Measured properties

Ge (infrared transparency range) was studied experimentally, and its refractive index equals 4.

CaSiO3 (at 589 nm, wollastonite, approximate, wollastonite and parawollastonite alike, middle principal value) was studied experimentally, and its refractive index equals 1.63.